Reported measurements

formula	shear modulus (measured) [GPa]
NaCl (Voigt average from experimental elastic constants)	14.91
SiO2 (amorphous, vitreous silica, less than 100 ppm water, 80 K)	30.3
NaCl (Hill average of single-crystal elastic constants, 298 K)	14.7
K2SO4	17.4
RbMnF3 (Pm-3m, cubic perovskite)	34
Ni (Fm-3m, fcc)	74
MgSiO3 (perovskite, 298 K)	175
Al (Fm-3m, fcc, 300 K)	25.4